Experimental results

Experiments find that Ag (for Te, 650 to 1169 K) has a diffusion prefactor D0 of 0.21 cm²/s.
Experiment gives Al (for Zn, 688 to 928 K) a diffusion prefactor D0 of 0.325 cm²/s.